Q: What ordered moment has been measured for MnFeAs (P4/nmm, Cu2Sb type, M(I) site, mainly Fe, for Fe)?
A: 0.2 μB.

Q: What ordered moment has been measured for CoPt (P4/mmm, CuAuI type, atomically ordered, for Co)?
A: 1.6 μB.

Task: give the experimental result for HoRu2Ge2 (square-modulated structure, for Ho, along c).
Answer: ordered moment 6.6 μB

Task: give the experimental result for Ni2MnGa (tetragonal martensite, extrapolated to 0 K, for Mn, 0 K).
Answer: ordered moment 2.83 μB

Q: What ordered moment has been measured for YNiO3 (Ni2+ site, expanded octahedra, for Ni)?
A: 1.4 μB.

Q: What ordered moment has been measured for TbCo4B (1a site, for Tb, 15 K)?
A: 7 μB.

Task: give the experimental result for ErAl (orthorhombic, for Er).
Answer: ordered moment 8.4 μB

Task: give the experimental result for Ru2CrGe (powder, Heusler, for Cr).
Answer: ordered moment 1.45 μB

Task: give the experimental result for UN (Fm-3m, fcc, rock-salt type, below Neel temperature, for U).
Answer: ordered moment 0.75 μB

Task: give the experimental result for FeCl2 (hexagonal, for Fe).
Answer: ordered moment 4.4 μB

Task: give the experimental result for KCuF3 (P4/mbm, tetragonal polytype, P4/mbm, for Cu).
Answer: ordered moment 0.46 μB

Task: give the experimental result for Fe2O3 (maghemite (γ), octahedral B site, bulk, for Fe).
Answer: ordered moment 4.4 μB